Measured properties

In the laboratory, Si (0 K value in temperature-dependence formula, 0 K) shows a band gap of 1.16 eV.

In the laboratory, (AgIn)0.22Zn1.56S2 (powder, Pt-loaded photocatalyst) shows a band gap of 2.3 eV.